NaClO3 (493 K) | experimental | linear thermal expansion coefficient 72.3 10⁻⁶/K
Nb2C0.86 (298 K) | experimental | linear thermal expansion coefficient 7 10⁻⁶/K
La0.8Sr0.2MnO3 (perovskite, temperature range not clearly stated) | experimental | linear thermal expansion coefficient 11.8 10⁻⁶/K
SiC (ceramic, hot isostatically pressed) | experimental | linear thermal expansion coefficient 4.7 10⁻⁶/K
Pu (α, along a, 294 to 377 K) | experimental | linear thermal expansion coefficient 66 10⁻⁶/K
Nd (along c, 293 K) | experimental | linear thermal expansion coefficient 11 10⁻⁶/K
Ni (273 to 373 K) | experimental | linear thermal expansion coefficient 13.6 10⁻⁶/K
Ru (P63/mmc, hexagonal close packed, 298 to 773 K) | experimental | linear thermal expansion coefficient 7.79 10⁻⁶/K
RbC60 (powder) | experimental | linear thermal expansion coefficient 21 10⁻⁶/K
Te (P3121, trigonal, in the basal plane, 293 K) | experimental | linear thermal expansion coefficient 29.6 10⁻⁶/K
Mn (100 K) | experimental | linear thermal expansion coefficient 11.5 10⁻⁶/K
Al2O3 (ceramic, 99.9% pure, 298 to 473 K) | experimental | linear thermal expansion coefficient 6.5 10⁻⁶/K
Cu (99.9% purity, 293 to 373 K) | experimental | linear thermal expansion coefficient 16.4 10⁻⁶/K
Al2TiO5 (pseudobrookite, linear regression of lattice parameter, relative to 0 C, along c, 293 to 1293 K) | experimental | linear thermal expansion coefficient -2.63 10⁻⁶/K
Al (298 K) | experimental | linear thermal expansion coefficient 21 10⁻⁶/K
Nb2AlC (211 MAX phase, along a) | experimental | linear thermal expansion coefficient 8.8 10⁻⁶/K